Experimental results

Ge (electronically intrinsic, for Sb, 873 to 1193 K) | measured | activation energy of diffusion 2.55 eV